Experimental results

Fe8.84S10 (pyrrhotite-5C, 100 K) by measurement -> monoclinic angle β 89.982 °
Dy2O3 (monoclinic, precipitate in Ti alloy) by measurement -> monoclinic angle β 100.2 °
LaPO4 (monazite) by measurement -> monoclinic angle β 103.27 °
HfOCl2(H2O)6 (powder, monoclinic, 293 K) by measurement -> monoclinic angle β 96 °